Experimental results

[measured] TeCl4 (against 125I/Cu, for Te): isomer shift = 1.9 mm/s
[measured] Co(NH3)6FeCl6 (against metallic iron, for Fe, 77 K): isomer shift = 0.54 mm/s
[measured] PbTe (against 125I/Cu, for Te, 78 K): isomer shift = -0.15 mm/s
[measured] Fe3(PO4)O3 (Fe(III)b site, relative to α-iron, for Fe, 60 K): isomer shift = 0.33 mm/s
[measured] FeOOH (akaganeite (β), relative to iron metal; doublet with smaller splitting, for Fe, 297 K): isomer shift = 0.38 mm/s
[measured] (Ca0.98Na0.03)(Mg0.68Al0.16Fe0.10Ti0.04)(Si1.77Al0.23)O6 (C2/c, powder, diopside, Fe3+, against alpha-Fe, for Fe, 125 K): isomer shift = 0.43 mm/s
[measured] Al3Mg1.9Fe0.2AlSi5O18 (cordierite, relative to Fe; octahedral Fe2+, for Fe, 298 K): isomer shift = 1.22 mm/s
[measured] FeN0.105 (Fm-3m, austenite, vs alpha-Fe at room temperature; Fe with two nearest N and N in second shell (ordered-model fit), for Fe): isomer shift = 0.26 mm/s